As measured, Cu (polycrystal, annealed, 300 g load, oxygen-free copper) is found to have a Vickers hardness of 54 kgf/mm².

As measured, Pt (99.9% Pt, 1173 K) is found to have a Vickers hardness of 23 kgf/mm².

W (polycrystal, HV30, 673 K) was studied experimentally, and its Vickers hardness equals 240 kgf/mm².

Pt0.8308Pd0.1692 was studied experimentally, and its Vickers hardness equals 90 kgf/mm².

As measured, C (Fd-3m, diamond) is found to have a Vickers hardness of 6500 kgf/mm².

Al2O3 (1373 K) was studied experimentally, and its Vickers hardness equals 300 kgf/mm².

Al2O3 (1073 K) was studied experimentally, and its Vickers hardness equals 650 kgf/mm².

TiN (film, hot hardness, coating on cemented carbide, 1273 K) was studied experimentally, and its Vickers hardness equals 500 kgf/mm².